Laboratory data

In the laboratory, V3Ge shows a resistivity of 113.1 μΩ cm.
According to lab measurements, Pu (monoclinic, 298 K) has a resistivity of 145 μΩ cm.
In the laboratory, Ga (along principal axis II of the resistivity tensor, along principal axis II, 273 K) shows a resistivity of 16.1 μΩ cm.
According to lab measurements, NbC0.975 (porous sample, corrected for porosity, 77 K) has a resistivity of 16.03 μΩ cm.
According to lab measurements, CoSi2 (film, thin epitaxial film on (111)Si) has a resistivity of 15 μΩ cm.
According to lab measurements, Cu0.9973Sn0.0027 (film, 0.5 wt% Sn, 293 K) has a resistivity of 2.4 μΩ cm.
In the laboratory, Gd (P63/mmc, hcp, 295 K) shows a resistivity of 140 μΩ cm.
According to lab measurements, W (bulk metal standard value, 293 K) has a resistivity of 5.39 μΩ cm.
According to lab measurements, Pd0.689Co0.311 (film, electrodeposited from pyrophosphate bath) has a resistivity of 34 μΩ cm.
According to lab measurements, Re (ideal resistivity, residual subtracted, 273 K) has a resistivity of 16.9 μΩ cm.
According to lab measurements, Fe (annealed) has a resistivity of 9.7 μΩ cm.
In the laboratory, Pt0.678Rh0.322 (20 wt% Rh, 1473 K) shows a resistivity of 48.2 μΩ cm.
According to lab measurements, Cs (polycrystal, 150 K) has a resistivity of 8.43 μΩ cm.
According to lab measurements, CoTa3S6 (layered crystal, 298 K) has a resistivity of 370 μΩ cm.
In the laboratory, Ba2FeReO6 (perovskite, 370 K) shows a resistivity of 1600 μΩ cm.
According to lab measurements, Fe0.904Ni0.096 (273 K) has a resistivity of 24.2 μΩ cm.
According to lab measurements, ZrC (approximate, 1273 K) has a resistivity of 170 μΩ cm.
According to lab measurements, Rb (Im-3m, bcc, 293.15 K) has a resistivity of 12.5 μΩ cm.
According to lab measurements, Sb (rhombohedral, in the basal plane, 273 K) has a resistivity of 36 μΩ cm.
In the laboratory, As (in the basal plane, 273 K) shows a resistivity of 23.8 μΩ cm.
In the laboratory, W (150 K) shows a resistivity of 2.1 μΩ cm.
According to lab measurements, VC (Fm-3m, NaCl type, 298 K) has a resistivity of 150 μΩ cm.
According to lab measurements, Sn (white, 298 K) has a resistivity of 11 μΩ cm.
In the laboratory, W2B5 (hexagonal) shows a resistivity of 21 μΩ cm.
According to lab measurements, ThN (high-density zone-melted, interpolated between measurements, 300 K) has a resistivity of 17.04 μΩ cm.
According to lab measurements, Fe (commercial purity, typical value, 298 K) has a resistivity of 9.7 μΩ cm.
In the laboratory, Ag0.597Pd0.403 (60 wt% Ag, 273 K) shows a resistivity of 20.9 μΩ cm.
According to lab measurements, Cu (273 K) has a resistivity of 1.56 μΩ cm.
In the laboratory, MoB2 (P6/mmm, AlB2 type) shows a resistivity of 45 μΩ cm.
In the laboratory, C12HNO3 (conductivity, in the basal plane, 298 K) shows a resistivity of 4 μΩ cm.
According to lab measurements, HfB2 (hexagonal) has a resistivity of 12 μΩ cm.
In the laboratory, Fe0.942Si0.058 (polycrystal, grain-oriented sheet, 3 wt% Si) shows a resistivity of 47 μΩ cm.